formula, source, magnetic order
"Tm (P63/mmc, hcp, 4,3,4,3 structure, 4 K)", measured, ferrimagnetic
"Fe3W3N (polycrystal, eta-6 carbide type)", measured, ferromagnetic
La0.8Sr0.2MnO3, measured, ferromagnetic
"TmAl2 (polycrystal, canted below 3.26 K, collinear above)", measured, ferromagnetic